Experiment gives NH4MnO4 (rhombic) a density of 2.2 g/cm³.

Experiments find that CaLiAl2(Si2BeAl)O10(OH)2 (bityite, calculated from X-ray cell) has a density of 3.1 g/cm³.

Experiment gives MoCl3 (monoclinic, 298 K) a density of 3.7 g/cm³.

Experiment gives Be3N2 (298 K) a density of 2.7 g/cm³.